## Al2O3 (298 K)
Experimental results
heat capacity: 79.04 J/(mol K)

## RbBr (fcc, 298 K)
Experimental results
heat capacity: 52.8 J/(mol K)

## Cr (293 K)
Experimental results
heat capacity: 23.8 J/(mol K)

## KH (298 K)
Experimental results
heat capacity: 37.9 J/(mol K)

## Re (273 to 293 K)
Experimental results
heat capacity: 27.3 J/(mol K)

## CrCl3 (D0_4, 298 K)
Experimental results
heat capacity: 91.8 J/(mol K)

## CaC2 (I4/mmm, tetragonal C11, 298 K)
Experimental results
heat capacity: 62.34 J/(mol K)

## Mg2V2O7 (296.32 K)
Experimental results
heat capacity: 202.9 J/(mol K)

## P (298 K)
Experimental results
heat capacity: 21.2 J/(mol K)

## SiO2 (α-quartz, 298 K)
Experimental results
heat capacity: 44.48 J/(mol K)

## Mg (293 K)
Experimental results
heat capacity: 24.94 J/(mol K)

## Ge (Fd-3m, diamond, 300 K)
Experimental results
heat capacity: 22.5 J/(mol K)

## V (Im-3m, bcc, 293 to 373 K)
Experimental results
heat capacity: 25.5 J/(mol K)

## Ca3V2O8 (298 K)
Experimental results
heat capacity: 257.03 J/(mol K)

## KAlSi3O8 (adularia, 298 K)
Experimental results
heat capacity: 190.5 J/(mol K)

## Sb2O3
Experimental results
heat capacity: 110 J/(mol K)

## FeTiO3 (R-3, ilmenite, 298 K)
Experimental results
heat capacity: 98.5 J/(mol K)

## (AlF3)2(H2O)7 (308 K)
Experimental results
heat capacity: 420 J/(mol K)

## Te (A8)
Experimental results
heat capacity: 25.7 J/(mol K)

## Sn (white tin, 298 K)
Experimental results
heat capacity: 26.99 J/(mol K)

## As2O3 (P21/c, claudetite, 298 K)
Experimental results
heat capacity: 97 J/(mol K)

## Se (amorphous, 291 to 311 K)
Experimental results
heat capacity: 31.3 J/(mol K)

## Tb (hexagonal, 298 K)
Experimental results
heat capacity: 29.1 J/(mol K)

## CaAl2Si2O8 (298 K)
Experimental results
heat capacity: 211.3 J/(mol K)

## TaC0.88 (disordered state, 298.16 K)
Experimental results
heat capacity: 35.71 J/(mol K)

## SiO2 (amorphous, standard conditions)
Experimental results
heat capacity: 43.8 J/(mol K)

## KMnO4 (287 to 318 K)
Experimental results
heat capacity: 118.43 J/(mol K)

## CaSiO3 (wollastonite, 273 K)
Experimental results
heat capacity: 78 J/(mol K)

## C70 (fullerene)
Experimental results
heat capacity: 650 J/(mol K)

## Al2O3 (ceramic, 99.5% pure alumina)
Experimental results
heat capacity: 81 J/(mol K)

## AlBr3 (from polynomial fit to data, 298 K)
Experimental results
heat capacity: 100.64 J/(mol K)

## PbO (mean over 0 to 100 C, 273 to 373 K)
Experimental results
heat capacity: 49.2 J/(mol K)